Values from experiment

Q: What Debye temperature has been measured for Zr0.8B2 (P6/mmm, polycrystal, AlB2 type, arc-melted, not annealed, calorimetric)?
A: 950 K.

Task: give the experimental result for Sn (Fd-3m, gray, fitted where Cv is about half the Dulong-Petit value, calorimetric).
Answer: Debye temperature 260 K

Task: give the experimental result for La2Se3 (I-43d, Th3P4 type, from lattice specific heat at 70 K, calorimetric, 70 K).
Answer: Debye temperature 240 K

Task: give the experimental result for NbC0.86 (Fm-3m, B1 (NaCl type), calorimetric).
Answer: Debye temperature 542 K

Q: What Debye temperature has been measured for RbBr (Fm-3m, NaCl structure, near 0 K, elastic, 0 K)?
A: 136.3 K.

Task: give the experimental result for CaMg2 (elastic).
Answer: Debye temperature 426 K

Q: What Debye temperature has been measured for YPd3 (polycrystal, calorimetric)?
A: 312 K.

Q: What Debye temperature has been measured for Ba8Ni2.7Si43.3 (clathrate type-I, calorimetric)?
A: 460 K.